Experimental results

compound & method & density [g/cm³] \\
\hline
S (at STP) & experiment & 2.07 \\
Fe2O3 (hematite) & experiment & 5.12 \\